V (L1, for V) by measurement -> core-level binding energy 628 eV
Hf0.59Sn0.27Ti0.34O2 (film, 3d5/2, PEALD film with C and Cl impurity, for Sn) by measurement -> core-level binding energy 487.38 eV
Sn (4p3/2, for Sn) by measurement -> core-level binding energy 83.6 eV
Ti2O3 (film, 2p3/2, on oxidized NiTi, for Ti) by measurement -> core-level binding energy 456.9 eV
TiO2 (2p, higher-energy peak of doublet, for Ti) by measurement -> core-level binding energy 465.28 eV
CoOOH (2p3/2, for Co) by measurement -> core-level binding energy 779.9 eV
Pb (O3 (5p3/2), for Pb) by measurement -> core-level binding energy 86 eV
La0.6Sr0.4MnO3 (powder, 2p3/2, Mn3+ component, surface, for Mn) by measurement -> core-level binding energy 641.9 eV